Laboratory data

| formula | activation energy of diffusion [eV], experimental |
|---|---|
| SiO2 (amorphous, silica glass, for O) | 3.09 |